Laboratory data

[lab-measured] Fe3O4 (Fd-3m, inverse spinel, 973 K): linear thermal expansion coefficient = 19.05 10⁻⁶/K
[lab-measured] ZnAl2O4 (spinel, mean value): linear thermal expansion coefficient = 8.7 10⁻⁶/K
[lab-measured] Te (trigonal, along c, 260 K): linear thermal expansion coefficient = -2.6 10⁻⁶/K
[lab-measured] Nd0.9Sr0.1CoO3 (Pnma, ceramic, orthorhombic GdFeO3-type perovskite, average on heating in air, oxygen content 3-delta): linear thermal expansion coefficient = 23.6 10⁻⁶/K
[lab-measured] Mo (273 to 973 K): linear thermal expansion coefficient = 6 10⁻⁶/K
[lab-measured] ZrN (ceramic, mean up to the stated temperature): linear thermal expansion coefficient = 7.03 10⁻⁶/K
[lab-measured] Ni (commercial purity, 99.5% Ni, 298 to 573 K): linear thermal expansion coefficient = 14.4 10⁻⁶/K
[lab-measured] AlN (ceramic, commercial substrate, 298 to 773 K): linear thermal expansion coefficient = 4.6 10⁻⁶/K
[lab-measured] Si (polycrystal, 1273 K): linear thermal expansion coefficient = 3.9 10⁻⁶/K
[lab-measured] Nb (1000 K): linear thermal expansion coefficient = 8.5 10⁻⁶/K
[lab-measured] Os: linear thermal expansion coefficient = 4.57 10⁻⁶/K
[lab-measured] SiO2 (amorphous, fused silica, 600 K): linear thermal expansion coefficient = 0.59 10⁻⁶/K
[lab-measured] Co (fcc, least-squares fit to measured lattice constants, 297 to 1273 K): linear thermal expansion coefficient = 14.1 10⁻⁶/K
[lab-measured] Mo (Im-3m, bcc, 293 K): linear thermal expansion coefficient = 4.86 10⁻⁶/K
[lab-measured] Ag (Fm-3m, fcc, 273 to 773 K): linear thermal expansion coefficient = 20.61 10⁻⁶/K
[lab-measured] Be (filament): linear thermal expansion coefficient = 12 10⁻⁶/K
[lab-measured] U (α, along c, 500 K): linear thermal expansion coefficient = 26 10⁻⁶/K
[lab-measured] Ag (273 to 373 K): linear thermal expansion coefficient = 20 10⁻⁶/K
[lab-measured] NaAlSi2O6 (C2/c, jadeite, along a*, 297 to 1073 K): linear thermal expansion coefficient = 8.2 10⁻⁶/K
[lab-measured] Pb (polycrystal, cast, on heating, 293 to 333 K): linear thermal expansion coefficient = 28.8 10⁻⁶/K
[lab-measured] LaMnO3 (in air, oxygen content 3-δ, 280 to 1100 K): linear thermal expansion coefficient = 11.8 10⁻⁶/K
[lab-measured] Hg0.3Cd0.7Te (290 K): linear thermal expansion coefficient = 4.5 10⁻⁶/K
[lab-measured] Pb(PO3)2 (amorphous): linear thermal expansion coefficient = 14.6 10⁻⁶/K
[lab-measured] Al2O3 (R-3c, sapphire, 273 to 573 K): linear thermal expansion coefficient = 5.8 10⁻⁶/K